Laboratory data

composition, source, electron mass [m_e]
"Mg2Sn (Fm-3m, CaF2 type, lowest conduction subband at X)", experimental, 1.2
"Ge (Fd-3m, diamond, transverse, 300 K)", experimental, 0.08
"Pb0.992Ge0.008Te (film, rhombohedral, cyclotron mass, oblique L valleys, B parallel c, spin down-down transition, n-type, 2 K)", experimental, 0.045
AlSb (mean value), experimental, 0.3
"Ge (density-of-states, including valley degeneracy)", experimental, 0.56
"Ge (8.1e+17 carriers per cm³, n-type, Sb-doped, cyclotron mass at Fermi level, transverse, 1.6 to 35 K)", experimental, 0.07
"Si (Fd-3m, diamond, near X, 300 K)", experimental, 0.3
"Ge (density-of-states, all four valleys)", experimental, 0.561
HgTe (cubic), experimental, 0.03
"Ge (transport (conductivity) effective mass, 298 K)", experimental, 0.12
Hg0.3Cd0.7Te, experimental, 0.067
"PbSe (band curvature mass, one valley, longitudinal, 298 K)", experimental, 0.085
"SiC (β (cubic, 3C), longitudinal)", experimental, 0.667
"PbTe (band curvature mass, one valley, transverse, 298 K)", experimental, 0.029
GaAs (Gamma6 band edge), experimental, 0.0665
"PbSe (Fm-3m, NaCl type, density-of-states, single valley)", experimental, 0.048
"Si (density-of-states, all six valleys, 300 K)", experimental, 1.08
"Ba7.77Al15.16Si31.07 (clathrate, density-of-states, single parabolic band analysis, 298 K)", experimental, 2.3
"SnO2 (film, 6e+20 carriers per cm³, 3 mol% Sb-doped, nonparabolic band)", experimental, 0.29
"P (black phosphorus, orthorhombic, along armchair)", experimental, 0.08
"PbTe (Fm-3m, rock-salt, L-point conduction band minimum, relative to <111>, transverse)", experimental, 0.024
"HgTe (1.2e+18 carriers per cm³, at Fermi level, degenerate n-type, 4 K)", experimental, 0.043
"PbSe (longitudinal, 298 K)", experimental, 0.085
"Bi2Se3 (6.3e+17 carriers per cm³, rhombohedral, low doping, almost isotropic)", experimental, 0.14